[measured] K (for K): activation energy of diffusion = 41 kJ/mol
[measured] Al (for Cr, 859 to 922 K): activation energy of diffusion = 253 kJ/mol
[measured] Ti (high-energy term of two listed, for Fe, 1173 to 1873 K): activation energy of diffusion = 230 kJ/mol
[measured] Fe (Im-3m, α, bcc, paramagnetic range, for Fe): activation energy of diffusion = 236 kJ/mol
[measured] Ge (for Ge): activation energy of diffusion = 307 kJ/mol
[measured] Fe (bcc, for Fe): activation energy of diffusion = 241 kJ/mol
[measured] U (gamma, for Cr, 1070 to 1310 K): activation energy of diffusion = 103 kJ/mol
[measured] Zn (hcp, for Zn, 513 to 691 K): activation energy of diffusion = 92 kJ/mol